Values from experiment

GdRh4B4 (magnetic ordering temperature from susceptibility cusp, zero pressure) | measured | Curie temperature 5.74 K
ErTiO3 (perovskite) | measured | Curie temperature 42 K
Cr2Te3 | measured | Curie temperature 172 K
CdCr2Se4 (in 0.9 kOe field, extrapolated from steepest part of magnetization curve) | measured | Curie temperature 140 K
ZrZn2 (Laves phase) | measured | Curie temperature 28 K
Fe0.75Al0.125Si0.125 (Fm-3m, D03) | measured | Curie temperature 742 K
La0.95Ba0.05Mn0.95Ti0.05O3 (practically independent of composition) | measured | Curie temperature 140 K
CoFe0.8Ga1.2O4 (spinel) | measured | Curie temperature 398 K
YCo11Ti (I4/mmm, ThMn12 type) | measured | Curie temperature 940 K
Cr7Te8 (disordered) | measured | Curie temperature 361 K
Ni3Ga (fcc, ordered, doped with 0.9 at.% Fe) | measured | Curie temperature 80 K
Sr2FeReO6 (double perovskite) | measured | Curie temperature 400 K
MnAs (on cooling, first-order transition) | measured | Curie temperature 301 K
Er3Fe5O12 (Ia-3d, garnet, ferrimagnetic Neel temperature) | measured | Curie temperature 556 K
La0.67Ba0.33MnO3 (perovskite, approximate value, x about 0.33) | measured | Curie temperature 340 K
FeNi3 | measured | Curie temperature 870 K